YOs3B2 has an energy gap of 0 eV. It is a metal.

ThOs3B2 has no energy gap: it is a metal.